Reported measurements

[measured] Mo3Al (Pm-3n, A15, highest reported, composition may deviate from 3:1): superconducting temperature = 0.58 K
[measured] Mo0.913Ti0.087: superconducting temperature = 2.95 K
[measured] Nb (zero applied field): superconducting temperature = 9.5 K
[measured] Tl0.8Bi0.2Sr2Ca2Cu3O9 (P4/mmm, Tl-1223, zero resistivity): superconducting temperature = 113 K
[measured] Ba0.6K0.4Fe2As2 (122-type): superconducting temperature = 38 K
[measured] PbTaSe2: superconducting temperature = 3.8 K
[measured] Mo4Ru2Te8 (hR15 (Mo6PbS8)): superconducting temperature = 1.7 K
[measured] Nb3Al (Pm-3n, A15, wire, high-temperature (>1800 C) direct reaction, near stoichiometric): superconducting temperature = 18.5 K
[measured] Cd (polycrystal, zero field): superconducting temperature = 0.547 K
[measured] RuSr2GdCu2O8 (Ru-1212): superconducting temperature = 50 K
[measured] Tl0.5Pb0.5Sr2CaCu2O7 (approximate onset, oxygen content 7-delta): superconducting temperature = 80 K
[measured] La1.95Bi0.05CuO4.035: superconducting temperature = 15 K
[measured] SmRh4B4 (upper end of transition width, zero pressure): superconducting temperature = 2.69 K
[measured] Bi1.8Pb0.2Sr2Ca2Cu3O10 (sample-dependent): superconducting temperature = 105 K
[measured] La0.99Gd0.01: superconducting temperature = 0.6 K
[measured] V: superconducting temperature = 5.2 K
[measured] La (Fm-3m, β, A1): superconducting temperature = 5.91 K
[measured] TmBa2Cu3O7 (orthorhombic, oxygen content 7-x): superconducting temperature = 90.5 K
[measured] YBa2Cu3O7 (nominal O7-δ): superconducting temperature = 92.2 K
[measured] Nb (film, short mean free path film): superconducting temperature = 8.6 K
[measured] PbMo6S8: superconducting temperature = 12.6 K
[measured] N0.93Nb: superconducting temperature = 15.85 K
[measured] RuSr2Gd1.4Ce0.6Cu2O10 (ceramic, Ru1222, onset, annealed in air at 500 C, oxygen deficient): superconducting temperature = 35 K
[measured] Nb0.85Au0.15 (Pm-3n, A15, arc-melted): superconducting temperature = 8 K
[measured] Nb3Ga (Pm-3n, Cr3Si type, annealed): superconducting temperature = 16 K
[measured] KBi2 (Fd-3m, C15): superconducting temperature = 3.6 K
[measured] Rb2KC60 (fcc): superconducting temperature = 27 K
[measured] KC8 (stage 1, prepared from HOPG): superconducting temperature = 0.162 K
[measured] (Mo0.8Re0.2)80P10B10 (amorphous, melt-quenched): superconducting temperature = 8.6 K
[measured] Nb3Te4: superconducting temperature = 1.49 K
[measured] Bi2Sr2CaCu2O8 (Fmmm, Bi-2212): superconducting temperature = 85 K
[measured] Fe0.9Sm0.1Se0.85 (tetragonal PbO type, onset, approximate): superconducting temperature = 10.6 K